According to lab measurements, SnBr2 (298.15 K) has a heat capacity of 78.97 J/(mol K). According to lab measurements, CaBr2 (298 K) has a heat capacity of 75.04 J/(mol K). In the laboratory, ZrB12 (Fm-3m, UB12 type) shows a heat capacity of 116 J/(mol K). In the laboratory, Cu (273 K) shows a heat capacity of 24.55 J/(mol K). According to lab measurements, Ag (mean over the range, 273 to 373 K) has a heat capacity of 25.3 J/(mol K). According to lab measurements, Fe3C (α-cementite, 298 K) has a heat capacity of 105.9 J/(mol K). In the laboratory, Fe0.92O (Fm-3m, rock salt, 298 K) shows a heat capacity of 48.2 J/(mol K). In the laboratory, Be (298 K) shows a heat capacity of 17.85 J/(mol K). In the laboratory, K2CuCl4(H2O)2 (292 to 323 K) shows a heat capacity of 264 J/(mol K). According to lab measurements, C (Fd-3m, diamond, tabulated as constant-volume specific heat, 300 K) has a heat capacity of 6.22 J/(mol K). In the laboratory, SnSe (α, assessed from calorimetry, 298.15 K) shows a heat capacity of 51.9 J/(mol K). According to lab measurements, Mg (commercially pure, approximate) has a heat capacity of 25.3 J/(mol K). According to lab measurements, C (graphite, industrial graphite) has a heat capacity of 8.52 J/(mol K). According to lab measurements, Sm2O3 (cubic C-type, 298.15 K) has a heat capacity of 115.8 J/(mol K). In the laboratory, CuGe2P3 (300 K) shows a heat capacity of 130 J/(mol K). In the laboratory, CaAl2Si2O8 (anorthite, 298 K) shows a heat capacity of 211.42 J/(mol K). According to lab measurements, C (graphite, 293 K) has a heat capacity of 8.3 J/(mol K). In the laboratory, Al (commercial purity) shows a heat capacity of 24 J/(mol K). According to lab measurements, Ag2S (α, 298 K) has a heat capacity of 76.53 J/(mol K). In the laboratory, Zn(OH)2 (ε) shows a heat capacity of 72.383 J/(mol K). According to lab measurements, Mo2N (cubic) has a heat capacity of 59.7 J/(mol K). According to lab measurements, KCl (Fm-3m, rock salt) has a heat capacity of 51.7 J/(mol K). According to lab measurements, Zn (mean over 0 to 100 C, 273 to 373 K) has a heat capacity of 24.8 J/(mol K). According to lab measurements, Cr2(SO4)3 (298 K) has a heat capacity of 281.4 J/(mol K).